Reported measurements

compound	density (measured) [kg/m³]
Tm (polycrystal, 100 K)	9360
YBa2Cu3O7 (polycrystal, 298 K)	6370